Values from experiment

When Pt3Fe is measured, the Néel temperature is 170 K.